{"formula": "NaCl (halite, 1023 K)", "source": "experimental", "linear thermal expansion coefficient [10⁻⁶/K]": 78.5}
{"formula": "Sb (293 K)", "source": "experimental", "linear thermal expansion coefficient [10⁻⁶/K]": 12}
{"formula": "Al2TiO5 (polycrystal, 298 to 1273 K)", "source": "experimental", "linear thermal expansion coefficient [10⁻⁶/K]": -1.9}
{"formula": "W (Im-3m, bcc, 273 to 2673 K)", "source": "experimental", "linear thermal expansion coefficient [10⁻⁶/K]": 5.82}
{"formula": "BaGa4Se7 (monoclinic, along c)", "source": "experimental", "linear thermal expansion coefficient [10⁻⁶/K]": 11.7}
{"formula": "SiO2 (amorphous, quartz glass, 1200 K)", "source": "experimental", "linear thermal expansion coefficient [10⁻⁶/K]": 0.4}
{"formula": "GaN (HVPE-grown, in the basal plane, 300 to 900 K)", "source": "experimental", "linear thermal expansion coefficient [10⁻⁶/K]": 5.59}
{"formula": "Al2O3 (ceramic, α)", "source": "experimental", "linear thermal expansion coefficient [10⁻⁶/K]": 7.1}
{"formula": "BaZr0.7Ce0.2Y0.1O3 (perovskite, oxygen-deficient (O3-delta), dry 4% H2 in Ar, 923 to 1273 K)", "source": "experimental", "linear thermal expansion coefficient [10⁻⁶/K]": 10.2}
{"formula": "ZrScW2PO12 (Pbcn, ceramic, orthorhombic, 298 to 1273 K)", "source": "experimental", "linear thermal expansion coefficient [10⁻⁶/K]": -2.68}
{"formula": "Al6Si2O13 (ceramic, mullite, 800 K)", "source": "experimental", "linear thermal expansion coefficient [10⁻⁶/K]": 5.2}
{"formula": "U (α, along b, 293 to 923 K)", "source": "experimental", "linear thermal expansion coefficient [10⁻⁶/K]": -9.3}
{"formula": "(Mo0.296Nb0.704)5Si3 (I4/mcm, powder, W5Si3 type, along a, 293 to 773 K)", "source": "experimental", "linear thermal expansion coefficient [10⁻⁶/K]": 6}
{"formula": "Ba8Si46 (Pm-3n, type I clathrate, 298 K)", "source": "experimental", "linear thermal expansion coefficient [10⁻⁶/K]": 12}
{"formula": "Sc (P63/mmc, close-packed hexagonal)", "source": "experimental", "linear thermal expansion coefficient [10⁻⁶/K]": 10}
{"formula": "SnO2 (mean, within about 25-1000 C)", "source": "experimental", "linear thermal expansion coefficient [10⁻⁶/K]": 4.2}
{"formula": "Pb (Fm-3m, fcc, mean coefficient, 23 to 293 K)", "source": "experimental", "linear thermal expansion coefficient [10⁻⁶/K]": 25.1}
{"formula": "TlBr (cubic)", "source": "experimental", "linear thermal expansion coefficient [10⁻⁶/K]": 51}
{"formula": "Ge40S60 (amorphous)", "source": "experimental", "linear thermal expansion coefficient [10⁻⁶/K]": 14}
{"formula": "Tb (600 K)", "source": "experimental", "linear thermal expansion coefficient [10⁻⁶/K]": 9.9}
{"formula": "LiCaAlF6 (along c)", "source": "experimental", "linear thermal expansion coefficient [10⁻⁶/K]": 3.6}
{"formula": "Gd (along c, 350 K)", "source": "experimental", "linear thermal expansion coefficient [10⁻⁶/K]": 5.4}
{"formula": "SiC (ceramic, sintered SiC, 298 to 1273 K)", "source": "experimental", "linear thermal expansion coefficient [10⁻⁶/K]": 4}
{"formula": "BeO (ceramic, 97% dense, 298 to 1273 K)", "source": "experimental", "linear thermal expansion coefficient [10⁻⁶/K]": 9}
{"formula": "ReO3 (ReO3 type, mean coefficient on heating, labelled alpha-1000)", "source": "experimental", "linear thermal expansion coefficient [10⁻⁶/K]": 1.1}
{"formula": "Al2O3 (ceramic, 99.5% purity, 298 K)", "source": "experimental", "linear thermal expansion coefficient [10⁻⁶/K]": 6.3}
{"formula": "Ca (273 K)", "source": "experimental", "linear thermal expansion coefficient [10⁻⁶/K]": 23}
{"formula": "InAs (300 K)", "source": "experimental", "linear thermal expansion coefficient [10⁻⁶/K]": 4.7}
{"formula": "Sn (tetragonal)", "source": "experimental", "linear thermal expansion coefficient [10⁻⁶/K]": 22}
{"formula": "Mg (100 K)", "source": "experimental", "linear thermal expansion coefficient [10⁻⁶/K]": 15}
{"formula": "U (293 to 773 K)", "source": "experimental", "linear thermal expansion coefficient [10⁻⁶/K]": 18.4}
{"formula": "CdSe (in the basal plane, 77 to 298 K)", "source": "experimental", "linear thermal expansion coefficient [10⁻⁶/K]": 4.4}